compound & method & density [kg/m³] \\
\hline
B4C (ceramic, 298 K) & experiment & 2527 \\
H2O (ice, 253.15 K) & experiment & 919.6 \\
Mg & experiment & 1761 \\
NH4NO3 (IV (orthorhombic)) & experiment & 1700 \\
Zr (hexagonal) & experiment & 6507 \\
Al2O3 (298 K) & experiment & 3965 \\
Pb (293 K) & experiment & 11380 \\
Bi (rhombohedral) & experiment & 9803 \\
Fe2Al9O7(SiO4)4(OH) (C2/m, staurolite) & experiment & 3770 \\
H2O (ice, 272 K) & experiment & 918 \\
Y3Fe5O12 (Ia-3d, garnet) & experiment & 5166 \\
Al (commercial-purity 1060, annealed) & experiment & 2710 \\